## Gd0.54V0.46 (amorphous)
Measured results
Curie-Weiss temperature: 144 K

## HoP
Measured results
Curie-Weiss temperature: 4.2 K

## FeO
Measured results
Curie-Weiss temperature: -190 K

## MnS (fcc)
Measured results
Curie-Weiss temperature: -528 K

## Cu0.974Mn0.026
Measured results
Curie-Weiss temperature: 8.3 K

## Ni2(OH)3Cl (powder)
Measured results
Curie-Weiss temperature: 19 K

## CoTiO3 (R-3, ilmenite)
Measured results
Curie-Weiss temperature: -3 K

## K2MnCl6 (Fm-3m, powder, K2PtCl6 type, fit 63 to 295 K)
Measured results
Curie-Weiss temperature: -30 K

## Fe0.98O (Curie-Weiss fit, 970-1500 K)
Measured results
Curie-Weiss temperature: -40 K

## HoRh2Ge2
Measured results
Curie-Weiss temperature: -27 K

## YbRh2(Si0.95Ge0.05)2 (Curie-Weiss fit below 0.3 K, approximate, nominal Ge content)
Measured results
Curie-Weiss temperature: -0.3 K

## Er (polycrystal or average)
Measured results
Curie-Weiss temperature: 42.2 K